As measured, TiN is found to have a microindentation hardness of 20 GPa.

As measured, TiC0.62 (Fm-3m, NaCl type, low-carbon end of homogeneity range) is found to have a microindentation hardness of 19 GPa.